Reported measurements

Measurements on Fe2O3 (R-3c, α, 600 K) yield a unit cell of a = 5.048 Å, c = 13.784 Å.

By experiment, one obtains for NiAs2 (marcasite, 298 K) a unit cell of a = 4.758 Å.

Measurements on NH4H2PO4 (288 to 298 K) yield a unit cell of a = 7.492 Å, c = 7.522 Å.

Measurements on PrOF (cubic fluorite-like) yield a unit cell of a = 5.644 Å.

Measurements on LiPd2Pb (cubic) yield a unit cell of a = 6.38 Å.

Measurements on KAlSi3O8 (microcline, 298 K) yield a unit cell of a = 8.577 Å, b = 12.967 Å, c = 7.223 Å.

Measurements on Ti2O3 (rhombohedral) yield a unit cell of a = 5.15 Å.

By experiment, one obtains for Y5Ir4Ge10 (P4/mbm, Sc5Co4Si10 type) a unit cell of a = 12.927 Å, c = 4.308 Å.

By experiment, one obtains for NiI2 (R-3m, C19) a unit cell of a = 3.91 Å, c = 19.67 Å.

Measurements on Tl2OF2 (Pm-3m, cubic perovskite) yield a unit cell of a = 4.59 Å.

Measurements on CuSe (P63/mmc, klockmannite) yield a unit cell of a = 3.93 Å, c = 17.22 Å.

Measurements on Ni3P (I-4, powder, Ni3P type, 298 K) yield a unit cell of c = 4.388 Å.

By experiment, one obtains for Na2Ga2GeS6 (orthorhombic) a unit cell of c = 7.239 Å.

By experiment, one obtains for Gd2Cl3N (α) a unit cell of a = 13.027 Å, b = 6.731 Å, c = 6.14 Å.

By experiment, one obtains for LiAlSiO4 (R-3, eucryptite) a unit cell of a = 13.473 Å, c = 9.001 Å.

By experiment, one obtains for Ag2HgSnS4 (orthorhombic) a unit cell of b = 7.008 Å.

Measurements on Yb5Ga2Sb6 (orthorhombic) yield a unit cell of b = 22.902 Å.

Measurements on CsVF4 (tetragonal, 298 K) yield a unit cell of c = 6.574 Å.

By experiment, one obtains for NaF (cubic) a unit cell of a = 4.62 Å.

Measurements on Ba10(CrO4)6(OH)2 (P63/m, apatite) yield a unit cell of a = 10.428 Å, c = 7.89 Å.

By experiment, one obtains for SnS2 (R-3m, rhombohedral R-3m) a unit cell of a = 3.64 Å, c = 53 Å.

Measurements on Cu2Mg (Fd-3m, C15 Cu2Mg type) yield a unit cell of a = 7.027 Å.

By experiment, one obtains for KAl3(SO4)2(OH)6 (R-3m, alunite, synthesized at 450 C, 105% of stoichiometric water) a unit cell of a = 6.981 Å, c = 17.331 Å.

Measurements on CaTi2O4 yield a unit cell of a = 3.136 Å, b = 9.727 Å, c = 9.976 Å.

By experiment, one obtains for AlLi3N2 (E9d) a unit cell of a = 9.48 Å.

By experiment, one obtains for TiO (Fm-3m, rock salt) a unit cell of a = 4.176 Å.

Measurements on La3Co2Sn7 (La3Co2Sn7 type) yield a unit cell of a = 4.59 Å, b = 27.6 Å, c = 4.6 Å.

Measurements on Er3Ni7B2 (P63/mmc, 298 K) yield a unit cell of c = 14.276 Å.

Measurements on RbCr(SO4)2(H2O)12 (alum) yield a unit cell of a = 12.281 Å.

By experiment, one obtains for UO2 (cubic) a unit cell of a = 5.47 Å.

By experiment, one obtains for AgReO4 (I41/a, H0_4 type) a unit cell of a = 5.36 Å.

By experiment, one obtains for Mg1.2Fe1.7Sb0.1O4 (Fd-3m, polycrystal, spinel) a unit cell of a = 8.412 Å.